Values from experiment

Researchers measured LiB3O5 (d33) and found that its second-harmonic coefficient is 0.04 pm/V.
Researchers measured ZnO (at 1060 nm, d31 (zxx)) and found that its second-harmonic coefficient is 2.1 pm/V.
When Ag3SbS3 (at 10600 nm, d22) is measured, the second-harmonic coefficient is 9.2 pm/V.
When Te (at 28000 nm, trigonal (32), d11) is measured, the second-harmonic coefficient is 574 pm/V.